Experimental results

composition, source, melting point [°C]
ThSi2 (tetragonal), measured, 1850
MgCl2 (CdCl2 type), measured, 714
P4O10 (at 456 Torr), measured, 569
K0.4Na1.6SO4 (solid solution at melting-curve minimum), measured, 830
NaHS(H2O)3, measured, 22
BeF2, measured, 547
ICN, measured, 146.7
Cd3P2 (incongruent), measured, 740
KNbO3, measured, 1045
Mo5Si3 (tetragonal), measured, 2180
VN (cubic (A1)), measured, 2050
"HgTe (F-43m, zincblende)", measured, 673
Co2Zr, measured, 1580
Cu2ZnSnS4 (incongruent), measured, 982
ZnI2 (cubic), measured, 446
"PbS (Fm-3m, galena)", measured, 1135
SnI2, measured, 316
VN (face-centred cubic), measured, 2050
"TiAl (γ, tetragonal)", measured, 1460
Na2FeCl4, measured, 400
"P (white (α-P4), ultrapure)", measured, 44.25
Fe2SiO4, measured, 1205
Te (hexagonal), measured, 449.6
MoS2, measured, 1750